Laboratory data

formula & method & hyperfine field [T] \\
\hline
Sr0.7Nd0.3Fe10.7Co0.3O19 (P63/mmc, powder, magnetoplumbite, 4f2 site, nominal Fe-deficient composition, for Fe, 298 K) & experiment & 51.4 \\
GdMnSi (dilute 119Sn impurity in host, for Sn, 5 K) & experiment & 27.6 \\
Lu2Fe14B (4e site, for Fe, 298 K) & experiment & 28.2 \\
ZrFe2 (larger-field sextet of two, differing in angle between field gradient and magnetisation, before milling, for Fe) & experiment & 19.9 \\
Fe3O4 (Fd-3m, inverse spinel, A-site Fe3+, for Fe, 298 K) & experiment & 48.9 \\
Fe3Si (Fm-3m, D0_3, A and C sites, for Fe) & experiment & 20 \\
GdCo11.8Fe0.2B6 (18h site, sextet h2, for Fe, 4.2 K) & experiment & 15.7 \\
Fe2O3 (maghemite (γ), A (tetrahedral) site, for Fe, 300 K) & experiment & 50.1 \\
YCo12B6 (18h site, h2 subspectrum, 0.5 wt% 57Fe, low temperature, for Fe) & experiment & 15.5 \\
Co (P63/mmc, hcp, for Co) & experiment & 21.8 \\
Fe3Si (mean over Fe sites, for Fe, 0 K) & experiment & 24.6 \\
CuFe2O4 (powder, tetragonal spinel, A site, for Fe, 298 K) & experiment & 48.03 \\
Sr0.7Nd0.3Fe9.7Co0.3O19 (P63/mmc, powder, magnetoplumbite, 12k site, nominal Fe-deficient composition, for Fe, 298 K) & experiment & 42 \\
Fe3Si (Fm-3m, film, D03, 8c-type site with 4 Fe nearest neighbours, 25 nm epitaxial (111) film on Ge, partly disordered, for Fe) & experiment & 20 \\
FeOOH (goethite, for Fe, 295 K) & experiment & 38 \\
Ni (at very dilute Ir impurity in Ni host, for Ir, 4.2 K) & experiment & 46 \\
Sm3Fe5O12 (Ia-3d, garnet, octahedral a site, for Fe, 295 K) & experiment & 49.5 \\
Fe (dilute Sb-124 impurity implanted in Fe, for Sb) & experiment & 22.7 \\
Fe3O4 (magnetite, B-site, natural magnetite, no applied field, for Fe, 300 K) & experiment & 45.7 \\
Sr0.7Nd0.3Fe11.7Co0.3O19 (P63/mmc, powder, magnetoplumbite, 12k site, for Fe, 298 K) & experiment & 41.6 \\
GaV4S8 (powder, moment parallel to local trigonal axis, for V, 1.4 K) & experiment & 6.7 \\
La0.75Ca0.25Mn0.955Fe0.045O3 (second of three sextets, for Fe, 4.2 K) & experiment & 49 \\
Fe3O4 (Fd-3m, powder, magnetite, site A, possibly non-stoichiometric, in multiphase particles, for Fe, 298 K) & experiment & 49.4 \\
K3NpO2F5 (for Np, 4.2 K) & experiment & 230 \\